Ba1.400UO3.604 (298.15 K) | measured | formation enthalpy -1980 kJ/mol